Laboratory data

composition	density (experimental) [g/cm³]
C (graphite 2H)	2.3
Pb10(SiO4)3(SO4)3F2 (hexagonal, calculated from X-ray cell)	7.1
Al(OH)3 (doyleite, calculated from X-ray cell)	2.5
AgF2 (293 K)	5.9